Values from experiment

[lab-measured] Ag (approximate conductivity, 293 K): resistivity = 1.6 μΩ cm
[lab-measured] TaB2 (probably sintered sample, 298 K): resistivity = 14 μΩ cm
[lab-measured] Rh (1200 K): resistivity = 26 μΩ cm
[lab-measured] La (ideal, residual resistivity subtracted, 273 K): resistivity = 62 μΩ cm